Reported measurements

Researchers measured Ni3B (orthorhombic) and found that its unit cell is a = 5.21 Å, b = 6.62 Å, c = 4.39 Å. When CoTe2 (P-3m1, CdI2 type, high-temperature) is measured, the unit cell is a = 3.79 Å, c = 5.41 Å. Researchers measured LiInO2 (tetragonal α-LiFeO2 structure) and found that its unit cell is a = 4.3 Å, c = 9.32 Å. When TmFe2B2 (I4/mmm, ThCr2Si2 type, 298 K) is measured, the unit cell is a = 3.51 Å, c = 9.34 Å. When Ce2O3 (hP5) is measured, the unit cell is a = 3.89 Å. When ZrSi2 (orthorhombic) is measured, the unit cell is b = 14.68 Å. When Nd4Ga4O12 (Ia-3d, garnet) is measured, the unit cell is a = 12.54 Å. When CaAl2Si3O10(H2O)3 (scolecite, F1d1 setting, monoclinic) is measured, the unit cell is a = 18.51 Å, b = 18.97 Å, c = 6.53 Å. Researchers measured Al4.76Si1.24O9.62 (mullite) and found that its unit cell is a = 7.58 Å, b = 7.69 Å, c = 2.89 Å. Researchers measured Mn3O4 (I41/amd, hausmannite, cell with Z = 8, 293 K) and found that its unit cell is a = 8.14 Å, c = 9.42 Å. Researchers measured LiCrTiO4 (Fd-3m, spinel) and found that its unit cell is a = 8.32 Å. Researchers measured NaTaO3 (Pm-3m, perovskite) and found that its unit cell is a = 3.88 Å. Researchers measured TaN0.41 (P63/mmc, L'3 (W2C)) and found that its unit cell is a = 3.05 Å, c = 4.92 Å. When NbN0.95 (P63/mmc, hexagonal) is measured, the unit cell is a = 2.97 Å, c = 5.54 Å. When CuCr2Te3I (Fd-3m, spinel) is measured, the unit cell is a = 11.12 Å. When Rb3Fe2Se4 is measured, the unit cell is a = 7.69 Å, b = 11.4 Å, c = 12.47 Å.